Values from experiment

By experiment, one obtains for Y2O3 (polycrystal, cubic) a melting point of 2720 K.
By experiment, one obtains for Cs3Bi (Fm-3m, β) a melting point of 908 K.
Measurements on ZnSe (P63mc, wurtzite) yield a melting point of 1790 K.
By experiment, one obtains for YB4 (P4/mbm, UB4 type, congruent) a melting point of 3070 K.